Values from experiment

## BCr2 (I4/mcm, C16)
Experimental results
unit cell: a = 5.185 Å, c = 4.316 Å

## Gd6Ga3.33Se14 (hexagonal Ce6Al3.33S14 type)
Experimental results
unit cell: a = 10.28 Å, c = 6.14 Å